Laboratory data

According to lab measurements, Cu2SnTe3 has a melting point of 680 K. According to lab measurements, GaAs (zincblende) has a melting point of 1510 K. In the laboratory, PtSb2 shows a melting point of 1499 K. In the laboratory, NaF (cubic) shows a melting point of 1269 K. According to lab measurements, GeCl4 has a melting point of 224 K. According to lab measurements, Co2Zr has a melting point of 1813 K. In the laboratory, Ga2Te3 shows a melting point of 1085 K. In the laboratory, Dy2O3 shows a melting point of 2729 K. According to lab measurements, NOCl (solid) has a melting point of 213 K. According to lab measurements, BaSe has a melting point of 2053 K. According to lab measurements, Mg (metal fibre) has a melting point of 923 K. According to lab measurements, YbB6 (complex melting behaviour) has a melting point of 2643 K. In the laboratory, NaAlSi3O8 (albite, approximate, rounded value) shows a melting point of 1400 K. According to lab measurements, Mg has a melting point of 925.8 K. According to lab measurements, PbK2P2O7 (high-temperature form) has a melting point of 920 K. According to lab measurements, KCaCl3 has a melting point of 1014 K.